- BeF2: cohesive energy (experimental) 359 kcal/mol
- Rh (sublimation enthalpy at room temperature, 298 K): cohesive energy (experimental) 134 kcal/mol
- CuCl (298 K): cohesive energy (experimental) 144 kcal/mol
- Ba (heat of atomization at 25 C, 298 K): cohesive energy (experimental) 42 kcal/mol
- AgI (298 K): cohesive energy (experimental) 108 kcal/mol
- Rb (heat of sublimation, approximate): cohesive energy (experimental) 19 kcal/mol
- Ni (enthalpy of atomization at 298.15 K, 298 K): cohesive energy (experimental) 103 kcal/mol
- Ag (heat of sublimation at 0 K, 0 K): cohesive energy (experimental) 69 kcal/mol
- RbI (experimental atomization energy per formula unit): cohesive energy (experimental) 124 kcal/mol
- RbF: cohesive energy (experimental) 172 kcal/mol
- P (white, enthalpy of atomisation at 298 K, 298.15 K): cohesive energy (experimental) 76 kcal/mol
- Al (heat of sublimation to atoms at 25 C, 298 K): cohesive energy (experimental) 78 kcal/mol
- Pd (atomization enthalpy at 298 K, 298 K): cohesive energy (experimental) 90 kcal/mol
- Tl (heat of sublimation, approximate): cohesive energy (experimental) 40 kcal/mol
- RbI: cohesive energy (experimental) 124 kcal/mol
- Cu (enthalpy of sublimation): cohesive energy (experimental) 82 kcal/mol
- Os (enthalpy of atomization at 298 K, 298 K): cohesive energy (experimental) 188 kcal/mol
- Ni (0 K): cohesive energy (experimental) 102 kcal/mol
- Sc (heat of atomization at 25 C, 298 K): cohesive energy (experimental) 90 kcal/mol
- Cu (enthalpy of atomization at 298.15 K, 298 K): cohesive energy (experimental) 81 kcal/mol
- Na (enthalpy of atomization, 0 K): cohesive energy (experimental) 26 kcal/mol
- BeO (298 K): cohesive energy (experimental) 269 kcal/mol
- Ru (P63/mmc, A3, heat of sublimation at 298 K, 298 K): cohesive energy (experimental) 156 kcal/mol
- Y (heat of vaporization at 0 K): cohesive energy (experimental) 101 kcal/mol